When Fe2O3 (hematite, relative to alpha-Fe, natural hematite in soil, for Fe, 298 K) is measured, the isomer shift is 0.38 mm/s.
Researchers measured CuFe2O4 (tetragonal inverse spinel, relative to sodium nitroprusside, Fe3+ on A sites, for Fe) and found that its isomer shift is 0.59 mm/s.